Laboratory data

- ZnO (P63mc, film, wurtzite, sol-gel, solution 1, preheated 300 C, not annealed, optical transmittance): optical gap (lab-measured) 3.4 eV
- EuO (Fm-3m, rocksalt, approximate, paramagnetic state, optical absorption edge, 80 K): optical gap (lab-measured) 1.2 eV
- ZnO (film, direct, PLD film annealed at 373 K, Tauc plot, 298 K): optical gap (lab-measured) 3.8 eV
- Si (amorphous, film, hydrogenated (a-Si:H), glow discharge from silane, optimized deposition, optical absorption): optical gap (lab-measured) 1.7 eV
- ZnO (P63mc, film, wurtzite, direct, doped 0.4 at.% Er, sputtered at 150 C, optical absorption): optical gap (lab-measured) 3.3 eV
- In2O3 (film, 8.2e+20 carriers per cm³, Sn-doped (ITO), direct, from alpha^2 plot, Burstein-Moss shifted, approximate, optical absorption): optical gap (lab-measured) 4.2 eV
- MnSe (cubic, reflectance, 298 K): optical gap (lab-measured) 2.0 eV
- HfO2 (film, sputtered film, spectroscopic ellipsometry): optical gap (lab-measured) 5.3 eV